What is the band gap of UPt3? It has none, as it is a metal.

The band gap of UPdIn is 0 eV, as it is metallic.